composition, source, superconducting temperature [K]
"TlBa2CaCu2O7 (P4/mmm, nominal oxygen content)", measured, 103
Pr0.85LaCe0.15CuO4 (oxygen-reduced crystal), measured, 16
Mo3Tc7, measured, 15.8
"Tl2Ba2Ca2Cu3O10 (ceramic, Tl-2223, tetragonal, diamagnetic onset, post-annealed at 750 C in evacuated quartz, nominal Tl1.7Ba2Ca2.3Cu3Oz)", measured, 130
"Ba2YCu3O7 (Pmmm, powder, orthorhombic)", measured, 89
Sn, measured, 3.73
"Be0.9Ge0.1 (film, 100 Å thick, quench-condensed at 10 K, disordered, nominal composition)", measured, 8.75
Ce0.01La0.99, measured, 3.6
Ag7NO11 (cubic), measured, 1.04
Ti0.30Nb0.45Al0.25 (as-quenched from solution treatment), measured, 4.1
K3C60 (fulleride), measured, 19.7
"KMo6S8 (R-3, Chevrel)", measured, 2.9
Ba0.6K0.4Fe2As2 (optimally hole-doped), measured, 38
NbAl3, measured, 0.64
"TaNb2HfZrTi (Im-3m, polycrystal, bcc, arc-melted)", measured, 7.85
"Nb3Sn (Pm-3n, A15, highest reported)", measured, 18.3